YOs₃B₂ is a metal, with no band gap.

Os₃Th₇ is a metal (E_g = 0 eV).

E_g(CeOs₄P₁₂) = 0.3 eV.

LaOs₂ is a metallic conductor, and has no band gap.

YbOs₄Sb₁₂ has no band gap: it is a metal.

What is the band gap of OsBe₂? It has none, as it is a metal.